Measured properties

Researchers measured Cr2GeC and found that its density is 6.88 g/cm³.
When PbO (yellow, orthorhombic) is measured, the density is 9.52 g/cm³.
Researchers measured NiAs2 (pararammelsbergite, 298 K) and found that its density is 7.24 g/cm³.
When GaSb (385 K) is measured, the density is 5.672 g/cm³.
Researchers measured ZnS (F-43m, sphalerite, specific gravity of gem mineral) and found that its density is 4.05 g/cm³.
Researchers measured Bi0.95Gd0.05FeO3 (film, pseudo-cubic, X-ray density) and found that its density is 8.47 g/cm³.
When Al2O3 (γ (cubic)) is measured, the density is 3.67 g/cm³.
When RbBr (300 K) is measured, the density is 3.359 g/cm³.